Experimental results

| compound | reflectance [%], measured |
|---|---|
| Au (at 589 nm, polished mineral surface, in air) | 86 |
| NiAs2 (Pnnm, at 580 nm, rammelsbergite, R2, polished section) | 57.8 |